Experimental results

Experiments find that ThC (Fm-3m, B1) has a density of 11 g/cm³.

Experiments find that ZnAl2S4 (Fd-3m, spinel) has a density of 3.3 g/cm³.

Experiment gives PbSnS2 (teallite, specific gravity of mineral) a density of 6.4 g/cm³.

Experiment gives Fe3C (cementite) a density of 7.7 g/cm³.